## Be (800 K)
Measured results
linear thermal expansion coefficient: 19.1 10⁻⁶/K

## Ce2Mg3(NO3)12(H2O)24 (trigonal, along c, 120 K)
Measured results
linear thermal expansion coefficient: 50.2 10⁻⁶/K

## Au (82 to 290 K)
Measured results
linear thermal expansion coefficient: 13.2 10⁻⁶/K

## Cu (polycrystal, mean coefficient)
Measured results
linear thermal expansion coefficient: 17.1 10⁻⁶/K

## Nb (300 K)
Measured results
linear thermal expansion coefficient: 7.08 10⁻⁶/K

## GaSb (100 K)
Measured results
linear thermal expansion coefficient: 2.81 10⁻⁶/K

## Cu
Measured results
linear thermal expansion coefficient: 17.8 10⁻⁶/K

## Ag2Al (hexagonal, in the basal plane, 298 K)
Measured results
linear thermal expansion coefficient: 24 10⁻⁶/K

## Zn (P63/mmc, hcp, 293 to 373 K)
Measured results
linear thermal expansion coefficient: 31.2 10⁻⁶/K

## Al2O3 (R-3c, sapphire, along 60 deg from c, 293 to 1773 K)
Measured results
linear thermal expansion coefficient: 9 10⁻⁶/K

## SiO2 (along c, 273 to 353 K)
Measured results
linear thermal expansion coefficient: 7.97 10⁻⁶/K

## AlN (ceramic, 300 K)
Measured results
linear thermal expansion coefficient: 3.8 10⁻⁶/K